Experiment gives Fe (Im-3m, bcc, elastic, 0 K) a Debye temperature of 478 K.